Mn₂Al₃ has no forbidden gap: it is a metal.

Mg₂In has no forbidden gap: it is a metal.